Experimental results

Fe2MnO4 (spinel) | experimental | unit cell a = 8.474 Å
Th4(PO4)4P2O7 (β, approximate, Pcam setting) | experimental | unit cell a = 12.9 Å, b = 10.4 Å, c = 7.1 Å
Ba0.6Sr0.4TiO3 (perovskite) | experimental | unit cell a = 3.965 Å
Al4NiY (orthorhombic) | experimental | unit cell a = 4.08 Å, c = 6.62 Å
Tm2(OH)4SO4 (powder) | experimental | unit cell a = 13.852 Å, b = 3.587 Å, c = 6.187 Å
DyRu4P12 (Im-3, filled skutterudite) | experimental | unit cell a = 8.029 Å
Tb2Co3Ge5 (Lu2Co3Si5 type) | experimental | unit cell a = 9.649 Å, b = 11.83 Å, c = 5.715 Å
Bi2NiMnO6 (ceramic, P21/n double perovskite, 500 K) | experimental | unit cell a = 5.404 Å, b = 5.567 Å, c = 7.734 Å